Reported measurements

- Sn (Fd-3m, α, 300 K): spin-orbit splitting of the valence band (experimental) 0.8 eV
- GaP0.28As0.72 (film, single-crystal epitaxial film, 300 K): spin-orbit splitting of the valence band (experimental) 0.275 eV
- ZnSiP2 (300 K): spin-orbit splitting of the valence band (experimental) 0.056 eV
- InSb (F-43m, zinc blende, 1.5 K): spin-orbit splitting of the valence band (experimental) 0.81 eV